Hg2Cl2 (tetragonal, isotropic Hill average from single-crystal elastic constants, 298 K) was studied experimentally, and its longitudinal speed of sound equals 2.043 km/s.
MgAl2O4 (isotropic average from single-crystal moduli, 1000 K) was studied experimentally, and its longitudinal speed of sound equals 9.61 km/s.
As measured, SiO2 (quartz, along a) is found to have a longitudinal speed of sound of 5.7499 km/s.
Y3Al5O12 (garnet, along [001]) was studied experimentally, and its longitudinal speed of sound equals 8.57 km/s.
As measured, Mn2SiO4 (Pnma, olivine, Hill average of single-crystal constants, 298 K) is found to have a longitudinal speed of sound of 6.988 km/s.
CaMg(CO3)2 (R-3, dolomite) was studied experimentally, and its longitudinal speed of sound equals 7.34 km/s.
Ge was studied experimentally, and its longitudinal speed of sound equals 4.92 km/s.
As measured, KAl3Si3O10(OH)2 (muscovite) is found to have a longitudinal speed of sound of 5.88 km/s.